{"formula": "SiO2 (tridymite, 273 K)", "source": "measured", "density [g/cm³]": 2.262}
{"formula": "BeTe (F-43m, zincblende, calculated (X-ray) density)", "source": "measured", "density [g/cm³]": 5.09}
{"formula": "NaAl(AsO4)F (durangite, approximate, from specific gravity)", "source": "measured", "density [g/cm³]": 3.9}
{"formula": "CaMg(CO3)2 (R-3, dolomite, natural crystal, specific gravity)", "source": "measured", "density [g/cm³]": 2.882}
{"formula": "MnSiO3 (293 K)", "source": "measured", "density [g/cm³]": 3.6}
{"formula": "K (Im-3m, bcc (A2), 78 K)", "source": "measured", "density [g/cm³]": 0.899}
{"formula": "Fe7Si8O22(OH)2 (grunerite)", "source": "measured", "density [g/cm³]": 3.6}
{"formula": "BiOBr (tetragonal, 298 K)", "source": "measured", "density [g/cm³]": 8.08}